Reported measurements

Experiment gives Zr2Ni7 (monoclinic) a monoclinic angle β of 96 °. Experiments find that NdOOH (monoclinic) has a monoclinic angle β of 108 °. Experiment gives Ni(IO3)2(H2O)4 a monoclinic angle β of 101 °. Experiment gives Al2(PO4)(VO4)(H2O)8 (schoderite) a monoclinic angle β of 92 °. Experiments find that CdBiS2Br (monoclinic) has a monoclinic angle β of 91 °. Experiments find that Mg2B6O11(H2O)15 (inderite) has a monoclinic angle β of 104 °. Experiment gives Ba2TbBiO6 (monoclinic double perovskite, B-site ordering about 70%) a monoclinic angle β of 90 °. Experiments find that CaCO3 (vaterite, monoclinic cell) has a monoclinic angle β of 119 °. Experiments find that NaTaGeO5 (sphene type) has a monoclinic angle β of 115 °. Experiment gives LiMnO2 (powder, monoclinic) a monoclinic angle β of 116 °. Experiments find that As5.5Pb28S46Sb6.5 (geocronite, jordanite type) has a monoclinic angle β of 118 °. Experiments find that Ca4Al8Si16O48(H2O)14 (laumontite (leonhardite variety), partially dehydrated, 298 K) has a monoclinic angle β of 113 °. Experiment gives ZrO2 (baddeleyite) a monoclinic angle β of 99 °. Experiments find that NaAgIn2GeS6 (monoclinic) has a monoclinic angle β of 110 °. Experiments find that K2S4O6 (monoclinic) has a monoclinic angle β of 102 °. Experiment gives CaAl2Fe4O10 (monoclinic, pseudocell) a monoclinic angle β of 101 °.